{"formula": "HgCl (calomel, given as specific gravity)", "source": "experimental", "density [g/cm³]": 7.15}
{"formula": "NH4In(SO4)2(H2O)12 (cubic alum)", "source": "experimental", "density [g/cm³]": 1.872}
{"formula": "Ca(PO3)2 (298 K)", "source": "experimental", "density [g/cm³]": 2.82}
{"formula": "GaAs (cubic, 298 K)", "source": "experimental", "density [g/cm³]": 5.3169}
{"formula": "Ho2O3 (hexagonal)", "source": "experimental", "density [g/cm³]": 8.252}
{"formula": "CrAl7 (orthorhombic)", "source": "experimental", "density [g/cm³]": 3.027}
{"formula": "H2O (ice I, 153 K)", "source": "experimental", "density [g/cm³]": 0.9305}
{"formula": "TiO2 (I41/amd, anatase, 298 K)", "source": "experimental", "density [g/cm³]": 3.894}